Q: What density has been measured for Al2Si2O5(OH)4 (kaolinite, from specific gravity)?
A: 2.6 g/cm³.

Q: What density has been measured for NbP (α)?
A: 6.4 g/cm³.

Task: give the experimental result for Zr (printed as specific gravity).
Answer: density 6.5 g/cm³

Task: give the experimental result for ZrC.
Answer: density 6.7 g/cm³

Task: give the experimental result for Cu2ZnGeSe4 (tetragonal, calculated from X-ray cell).
Answer: density 5.5 g/cm³

Q: What density has been measured for Cs2S2O6 (P321, trigonal)?
A: 3.5 g/cm³.

Q: What density has been measured for KI?
A: 3.1 g/cm³.

Task: give the experimental result for Fe2O3 (hematite, printed as specific gravity).
Answer: density 5.3 g/cm³

Q: What density has been measured for GdIn3S6 (Pbam, orthorhombic, directly measured density)?
A: 4.5 g/cm³.

Q: What density has been measured for Na0.5K0.5NbO3 (ceramic, hot-pressed ceramic, 298 K)?
A: 4.5 g/cm³.

Task: give the experimental result for MnCO3 (R-3c, rhodochrosite, approximate specific gravity).
Answer: density 3.7 g/cm³

Q: What density has been measured for Li2B4O7 (tetragonal)?
A: 2.5 g/cm³.